Measured properties

- SnF4(ClF3)2 (for Sn): quadrupole splitting (experimental) 1.5 mm/s
- LiFePO4 (triphylite, Fe2+, M2 site, for Fe, 298 K): quadrupole splitting (experimental) 2.96 mm/s
- FePO4(H2O)2 (strengite, Fe3+, first sample, doublet of 68% area, for Fe): quadrupole splitting (experimental) 0.35 mm/s
- Fe2F5(H2O)2 (Fe3+ site, for Fe, 80 K): quadrupole splitting (experimental) 0.59 mm/s
- FeNb0.5W0.5O4 (Fe3+ doublet, two-doublet fit, for Fe, 573 K): quadrupole splitting (experimental) 0.4 mm/s